In the laboratory, Al2O3 (sapphire, microwave, one of two anisotropic values) shows a static permittivity of 11.6.
According to lab measurements, PbSe has a static permittivity of 250.
In the laboratory, Pb2Bi4Ti5O18 (ceramic, five-layer Aurivillius, sol-gel, sintered at 1050 C, 95% dense, 298 K) shows a static permittivity of 252.
According to lab measurements, Ba(Co0.5W0.5)O3 (ceramic, microwave frequency) has a static permittivity of 19.
According to lab measurements, Bi4Ti3O12 (ceramic, Aurivillius) has a static permittivity of 180.
In the laboratory, Sr(Er0.5Ta0.5)O3 (ceramic, at microwave frequency) shows a static permittivity of 27.
According to lab measurements, NaCl (temperature doubtful, printed as about 20 K) has a static permittivity of 5.8.
In the laboratory, RbH2AsO4 (constant stress, in the basal plane) shows a static permittivity of 41.